Iron arsenic sulfide (FeAsS) (Eg = 0.78 eV) is a semiconductor.

La₄As₃ is metallic, so its band gap is 0 eV.